Measured properties

Experiment gives C (P63/mmc, graphite, below 100 °C, along c) a linear thermal expansion coefficient of 26 10⁻⁶/K.